compound	monoclinic angle β (measured) [°]
Sm(OH)2Cl (1s monoclinic)	112
K2Cr4O13	93
K4Ge4Se10 (monoclinic, first modification)	91
NaCoO2 (α, O'3)	123
ZrSe3 (ZrSe3 type, monoclinic)	98
AgTl3Te2	117
CdSiO3 (monoclinic)	95
Cd5(OH)8(NO3)2(H2O)2 (powder)	95
Se2I4(AsF6)2(SO2)	93
CaZr(Si6O15)(H2O)3 (armstrongite)	109
Ni49.9Mn28.5Ga21.6 (polycrystal, 7M martensite, monoclinic, at low temperature)	94
Pb7Bi4Se13 (monoclinic, 298 K)	98
Na4P2O6(H2O)10	116
Na0.5Ca0.5Al0.5Mg0.5Si2O6 (omphacite)	107
Mn3(PO4)2(OH)2(H2O)4 (bermanite)	110
UO4(H2O)4 (studtite)	94
NpSe3 (ZrSe3 type)	100
Na3BO3 (P21/c setting)	127
Ag2MnSnS4 (monoclinic, alternative cell setting with beta near 90 deg)	90
NaFeGe2O6 (pyroxene, aegirine type)	108
Nd3I(SiS4)2	98
CuNH4(PO3)3	97
Rh(H2PO4)2(H2O)	94
(PbS)1.18(TiS2)2 (monoclinic misfit layer, PbS sublattice)	94
Fe5C2 (Mn5C2 type)	97
Na1.2V3O8	107
NdPO4 (monazite, natural mineral)	104
ZnRbPO4 (NH4LiSO4-type framework)	90
Fe(OH)Cl (α, α-Cu(OH)Cl type)	109
Mg2P2O7 (β)	104
Na4MgGe2Se6	107
Ca3SiO5 (M3, stabilized with Mg)	94